Measured properties

composition, source, formation enthalpy [kJ/mol]
K2S2O8, measured, -1918
MgH2 (298.15 K), measured, -75.3
"HgS (F-43m, metacinnabar, 298 K)", measured, -53.6
UN (298.15 K), measured, -296.49
ZnS (298.15 K), measured, -205.98
KClO4, measured, -433.4
"Be2SiO4 (phenacite, 298 K)", measured, -2143
GaBr3 (298 K), measured, -367
Fe2PbI6, measured, -425.1
Hg2I2 (298 K), measured, -121
NiS (α), measured, -82
AlB12 (298 K), measured, -201
"SrUO4 (α (rhombohedral), 298.15 K)", measured, -1989.6
TaC0.749 (298 K), measured, -120.2
CoAs2 (orthorhombic), measured, -98
"MgCr2O4 (Fd-3m, spinel, 298 K)", measured, -1771.1
"C (Fd-3m, diamond, 298 K)", measured, 1.9
PtI3 (298 K), measured, -36.4
Li2B4O7, measured, -3363.9
NiI2 (298 K), measured, -96.65
"La2(SeO3)3 (powder, anhydrous crystalline, 298.15 K)", measured, -2852.2
Ta5Si3, measured, -335.4
"NiS (P63/mmc, NiAs type, 298 K)", measured, -92.8
UN, measured, -290.5